Measured properties

formula, source, unit cell
"MnSe (Fm-3m, α, B1)", measured, a = 5.464 Å
"NaAl11O17 (beta alumina, nominal formula, Na-rich in practice)", measured, "a = 5.59 Å, c = 22.53 Å"
"Mg2NiH4 (powder, monoclinic)", measured, "a = 14.363 Å, b = 6.405 Å, c = 6.486 Å"
Co(NH3)6Br2 (K2PtCl6 type), measured, a = 10.39 Å
Cu0.5Co1.5SnS4, measured, a = 10.21 Å
"PdAsSe (Pa-3, kalungaite, natural mineral)", measured, a = 6.089 Å
PdTi (B19), measured, "a = 4.562 Å, b = 2.81 Å, c = 4.89 Å"
"UCo2 (Fd-3m, C15)", measured, a = 6.992 Å
"C20.3HoCl3.1 (stage 2 graphite intercalation compound, c-axis identity period (layer repeat))", measured, c = 12.91 Å
"CoAsS (F0_1 (cobaltite/ullmannite group, listed as F1))", measured, a = 5.56 Å
"TaSi2 (P6222, CrSi2 type)", measured, "a = 4.771 Å, c = 6.551 Å"
CuEr3.33Pb1.5S7 (monoclinic), measured, "a = 13.011 Å, b = 3.931 Å, c = 12.061 Å"
K2S6O6 (triclinic), measured, "a = 7.43 Å, b = 11.32 Å, c = 7.37 Å"
"UGeTe (I4/mmm, powder, UGeTe type)", measured, "a = 4.11 Å, c = 17.599 Å"
"DyFe4.9Ga7.1 (I4/mmm, ThMn12 type)", measured, "a = 8.659 Å, c = 5.091 Å"
"AuCu3 (Pm-3m, AuCu3 I type (L1_2))", measured, a = 3.749 Å
"Cr0.495Pd0.505 (Fm-3m, fcc A1, at solubility limit)", measured, a = 3.846 Å
"B10H16 (1,2'-bis(pentaborane))", measured, "a = 11.02 Å, b = 5.87 Å, c = 14.988 Å"
"MoNi3 (γ, orthorhombic)", measured, "a = 5.064 Å, b = 4.223 Å, c = 4.449 Å"
Nb0.96Cr0.04 (arc-melted), measured, a = 3.272 Å
"PuIr2 (Fd-3m, cubic Laves phase (MgCu2 type))", measured, a = 7.531 Å
"Pb10(PO4)4(SiO4)2 (P63/m, apatite)", measured, c = 7.307 Å
K2SO4 (arcanite), measured, "a = 5.76 Å, b = 10.05 Å, c = 7.46 Å"
"Nb (Im-3m, bcc, 298 K)", measured, a = 3.301 Å